Reported measurements

Task: give the experimental result for Ta (from Tc and Debye temperature, mu* = 0.13, McMillan).
Answer: electron–phonon coupling constant 0.65

Q: What electron–phonon coupling constant has been measured for Nb0.2Mo0.8 (bcc, from Tc and Debye temperature, mu* = 0.13 assumed, McMillan)?
A: 0.33.

Q: What electron–phonon coupling constant has been measured for HfNbTaTiV (Im-3m, bcc, McMillan)?
A: 0.67.

Task: give the experimental result for Nb3Sn (Pm-3n, A15).
Answer: electron–phonon coupling constant 1.8